Laboratory data

| composition | heat of fusion [kJ/mol], measured |
|---|---|
| Y | 11.38 |
| LiBH4 (hexagonal) | 7.56 |
| NaAlSi2O6 (metastable congruent melting) | 59.3 |
| LiCl | 19.7 |
| SrBr2 (β) | 10.1 |
| H2O (ice, ice, at 0 C) | 6.008 |
| Ir | 41.12 |
| HI | 2.87 |
| NaCl | 28.13 |
| CoF2 | 59 |
| PbCl2 (Pnma, C23) | 23.6 |
| TlF | 13.89 |